- Mg (fibre): density (experimental) 1.74 g/cm³